compound & method & heat capacity [J/(mol K)] \\
\hline
Pt (Fm-3m, fcc, 294 K) & experiment & 25.3 \\
BaCO3 (273 K) & experiment & 82.5 \\
Cu (approximate value, temperature nominal, 273 K) & experiment & 24.1 \\
Mo (bcc) & experiment & 23.3 \\
Al (mean over range, 273 to 373 K) & experiment & 23.9 \\
C (Fd-3m, diamond, type IIb, 300 K) & experiment & 6.13 \\
Ti (hcp) & experiment & 25.2 \\
C (Fd-3m, diamond, 300 K) & experiment & 6.24 \\
Pu & experiment & 34.2 \\
CdSe (300 K) & experiment & 49.58 \\
CaSO4(H2O)2 (gypsum, 289 to 319 K) & experiment & 186 \\
Cd3P2 (300 K) & experiment & 121.6 \\
Ba (300 K) & experiment & 26.5 \\
MnO(OH) (manganite, 293 to 325 K) & experiment & 64.8 \\
Ta (273 K) & experiment & 25.76 \\
In (298 K) & experiment & 27 \\